Laboratory data

composition, source, Knoop hardness [kgf/mm²]
"CdTe (polycrystal, hot pressed, approximate value)", lab-measured, 60
CaF2, lab-measured, 100
Fe3C, lab-measured, 1030
"B (99.9% crystalline, 100 g load)", lab-measured, 3300
"CaSO4(H2O)2 (gypsum, 50 g load)", lab-measured, 32